- Li2Ni(WO4)2: magnetic order (measured) antiferromagnetic
- CsFe2Se3 (stripe-type, ferromagnetic rungs): magnetic order (measured) antiferromagnetic
- Gd0.41Cu0.59 (amorphous, film, 4.2 K): magnetic order (measured) ferromagnetic
- Pr (at low temperature): magnetic order (measured) antiferromagnetic
- K2NiF4 (I4/mmm, K2NiF4 type): magnetic order (measured) antiferromagnetic
- FeO(OH) (feroxyhyte (delta')): magnetic order (measured) ferrimagnetic
- Ni2SiO4: magnetic order (measured) antiferromagnetic
- ZrFe2: magnetic order (measured) ferromagnetic
- YbFeO3 (orthorhombic distorted perovskite, Fe spins slightly canted, weak ferromagnetism): magnetic order (measured) antiferromagnetic
- ErAlO3: magnetic order (measured) antiferromagnetic
- Co2B: magnetic order (measured) ferromagnetic
- La0.31Fe0.69 (amorphous, film): magnetic order (measured) ferromagnetic